Experimental results

Researchers measured TiO2 (I41/amd, film, anatase, 1s, for O) and found that its core-level binding energy is 529.68 eV. When Ge (L3 (2p3/2), for Ge) is measured, the core-level binding energy is 1217 eV. Researchers measured P (red, 2p, for P) and found that its core-level binding energy is 130.1 eV. When Si (Si 2p3/2, Si-Si bonds formed at annealed Pd/SiC surface, for Si) is measured, the core-level binding energy is 99 eV.